compound, source, melting point [°C]
"Pd (Fm-3m, fcc)", experimental, 1555
Pb (face-centered cubic), experimental, 327